Measured properties

When Dy (polycrystal) is measured, the work function is 3.2 eV.